compound	Young's modulus (experimental) [GPa]
Be2C (ceramic, hot pressed, 92% dense, 90-96% pure, 1366 K)	206
Ba (Im-3m, bcc)	13
Si3N4 (amorphous, film, silicon nitride film)	130
BN (ceramic, α, hot-pressed, perpendicular to pressing direction, 298 K)	34
SiO2 (amorphous, fused silica)	72
Ti3SiC2 (polycrystal, fully dense, predominantly single-phase, hot pressed)	320
LiI (Fm-3m, polycrystal, NaCl structure, Voigt-Reuss-Hill average of single-crystal constants, 298 K)	27
Fe (Im-3m, polycrystal, bcc, average over orientations)	205
Cu50Zr50 (amorphous)	84
Ho2O3 (ceramic, extrapolated to zero porosity, 298 K)	172
TiN (film, fcc, 298 K)	293
Si ((111) face, face is wafer orientation)	169
Al2O3 (ceramic, hot pressed, essentially pure, typical tool material)	390
AlN (ceramic, hexagonal, 293 K)	315
Si3N4 (ceramic, pressureless sintered)	280
Cd (from measured elastic compliances, 1/s33, along c)	29
TiO2 (film, 20 nm thick ALD film, from frequency and Q-factor shifts)	66
Al2O3 (ceramic, 99.5% purity, 298 K)	375
BN (polycrystal, hexagonal, pyrolytic, parallel to deposition surface, along a, 298 K)	30
Mo5Si3	323
Cu0.7Zn0.3 (brass, 70% Cu 30% Zn)	105
WC (293 K)	696
Au (electroformed, conventional sulfite bath)	60
Au (Fm-3m, fcc, hard-drawn metal)	78
W2B5 (298 K)	775
Ag (hard)	79
Ni (293 K)	216
Cr (298 K)	273
Y	65
Pd (unannealed, 258 K)	105
Al (373 K)	69
Si (polycrystal, microscale structure)	160